Laboratory data

Experiment gives CdGeP2 (at 10600 nm, d36) a second-harmonic coefficient of 100 pm/V.
Experiments find that Ag3AsS3 (at 1152 nm, proustite, d31, relative to LiNbO3 d31) has a second-harmonic coefficient of 12 pm/V.
Experiment gives NaNO2 (at 1060 nm, d33, absolute value, relative to KDP d36) a second-harmonic coefficient of 0.094 pm/V.
Experiments find that GaP (at 1313 nm, d36) has a second-harmonic coefficient of 36.8 pm/V.
Experiments find that Ba2NaNb5O15 (at 1064 nm, d32) has a second-harmonic coefficient of 12 pm/V.
Experiment gives ZnTe (at 10600 nm, cubic, d14) a second-harmonic coefficient of 92.2 pm/V.
Experiment gives InSb (at 1058 nm, cubic, d14) a second-harmonic coefficient of 520 pm/V.
Experiments find that ZnO (P63mc, zincite, d31) has a second-harmonic coefficient of 1.7 pm/V.
Experiment gives BaB2O4 (β, d22) a second-harmonic coefficient of 2.3 pm/V.
Experiment gives BaTiO3 (d33) a second-harmonic coefficient of -6.702 pm/V.
Experiment gives YAl3(BO3)4 (d11, Nd-doped) a second-harmonic coefficient of 1.7 pm/V.
Experiments find that LiIO3 (at 694.3 nm, d15, relative to KDP d36) has a second-harmonic coefficient of 5 pm/V.
Experiments find that BaB2O4 (at 1060 nm, β, d21, sign undetermined) has a second-harmonic coefficient of 2 pm/V.
Experiment gives KNbO3 (d33) a second-harmonic coefficient of -19.5 pm/V.
Experiments find that CsTiOAsO4 (at 1320 nm, d31) has a second-harmonic coefficient of 1.1 pm/V.
Experiment gives LiNbO3 (at 1058.2 nm, trigonal, d31) a second-harmonic coefficient of -4.88 pm/V.
Experiments find that BiB3O6 (d21) has a second-harmonic coefficient of 2.3 pm/V.
Experiments find that HgS (cinnabar, d11) has a second-harmonic coefficient of 57 pm/V.
Experiment gives GaAs (F-43m, at 10600 nm, zincblende, d36) a second-harmonic coefficient of 90.1 pm/V.
Experiment gives LiInS2 (d24, for mid-infrared use) a second-harmonic coefficient of 5.9 pm/V.
Experiment gives LiB3O5 (at 1064 nm, d31) a second-harmonic coefficient of -0.67 pm/V.
Experiments find that K2La(NO3)5(H2O)2 (at 1064.2 nm, d31, magnitude; sign opposite to d32) has a second-harmonic coefficient of 1.13 pm/V.
Experiments find that HIO3 (at 1152.6 nm, α, d36) has a second-harmonic coefficient of 4.18 pm/V.
Experiments find that KNbO3 (at 1064.2 nm, d24, point group mm2) has a second-harmonic coefficient of 11.85 pm/V.